Experiments find that KCl (Fm-3m, NaCl structure, adiabatic, dB_S/dP, 298 K) has a pressure derivative of the bulk modulus of 5.34.
Experiment gives Fe3O4 (Fd-3m, magnetite, inverse spinel, adiabatic) a pressure derivative of the bulk modulus of 5.1.
Experiments find that MgGeO3 (perovskite) has a pressure derivative of the bulk modulus of 3.7.
Experiments find that Al (adiabatic modulus, isothermal pressure derivative, 83 K) has a pressure derivative of the bulk modulus of 4.771.
Experiment gives BeO a pressure derivative of the bulk modulus of 5.5.
Experiments find that CsBr (isothermal) has a pressure derivative of the bulk modulus of 5.3.